Reported measurements

Task: give the experimental result for PbO2 (P42/mnm, rutile type, to CaF2 type).
Answer: transition pressure 7 GPa

Q: What transition pressure has been measured for Fe2O3 (Pna21, ε, to ε'-Fe2O3, 298 K)?
A: 27 GPa.

Q: What transition pressure has been measured for NaCl (Fm-3m, NaCl type, to CsCl type)?
A: 30 GPa.

Q: What transition pressure has been measured for Ag3Co(CN)6 (P-31m, trigonal, to monoclinic phase, approximate, shear-sensitive)?
A: 0.1 GPa.

Task: give the experimental result for HfO2 (P21/c, monoclinic baddeleyite, to orthorhombic I (Pbca), 298 K).
Answer: transition pressure 10 GPa

Task: give the experimental result for AlN (P63mc, wurtzite, to rocksalt, bulk, approximate).
Answer: transition pressure 20 GPa

Task: give the experimental result for P (primitive hexagonal, to bcc structure).
Answer: transition pressure 262 GPa

Q: What transition pressure has been measured for HgSe (to metallic state)?
A: 15.5 GPa.

Task: give the experimental result for NaNO2 (193 K).
Answer: transition pressure 0.5884 GPa

Q: What transition pressure has been measured for CsMnO4 (between modifications I and II, 473 K)?
A: 0.9414 GPa.

Task: give the experimental result for S (to S-IV, 300 K).
Answer: transition pressure 103 GPa

Task: give the experimental result for H2O (ice VI, to ice VII, onset on compression, pressure then drops to 2.17 GPa, 298 K).
Answer: transition pressure 2.23 GPa